Laboratory data

## S (orthorhombic, hole trap, dissolved CS2 molecules, for CS2)
Experimental results
defect level above the valence band: 0.19 eV

## Si (donor, 0/+ transition, p-type Czochralski Si, for divacancy)
Experimental results
defect level above the valence band: 0.19 eV

## Si (acceptor, first ionization level (E1), for Zn)
Experimental results
defect level above the valence band: 0.31 eV

## Ge (double acceptor, second ionization level, for Cr)
Experimental results
defect level above the valence band: 0.12 eV